Experimental results

- Ta (average value): work function (lab-measured) 4.13 eV
- Ir: work function (lab-measured) 5.2 eV
- Mo (Im-3m, (110) face, bcc): work function (lab-measured) 5 eV
- Si (effective value for field emission): work function (lab-measured) 4.5 eV
- EuB6 (probably apparent (Richardson) work function, type uncertain): work function (lab-measured) 4.9 eV
- Mn (bcc): work function (lab-measured) 4.1 eV
- W ((110) face, relative to W foil reference taken as 4.55 eV): work function (lab-measured) 5.1 eV
- Mg (approximate, surface-state dependent): work function (lab-measured) 3.7 eV
- Sn (mean of literature values): work function (lab-measured) 4.11 eV
- Nb (polycrystal, from positive/negative ion current ratio, 1853 K): work function (lab-measured) 3.91 eV
- Au (Fm-3m, fcc, 293 K): work function (lab-measured) 5.22 eV
- Rh (polycrystal, Richardson fit with A = 100): work function (lab-measured) 4.9 eV
- VB2 (298 K): work function (lab-measured) 4.03 eV
- Fe (Im-3m, (100) face, bcc): work function (lab-measured) 4.88 eV
- C (graphite, approximate value): work function (lab-measured) 4.8 eV
- W ((100) face, bcc): work function (lab-measured) 4.63 eV
- W (outgassed surface): work function (lab-measured) 4.52 eV
- Re (value at 0 K): work function (lab-measured) 5.1 eV
- Ru: work function (lab-measured) 4.75 eV
- Hf (thermal work function): work function (lab-measured) 3.53 eV
- W ((111) face, bcc): work function (lab-measured) 4.41 eV
- Pt: work function (lab-measured) 5.63 eV
- Sm2O3 (apparent, from Richardson plot, pulsed emission): work function (lab-measured) 3.32 eV
- In: work function (lab-measured) 4.12 eV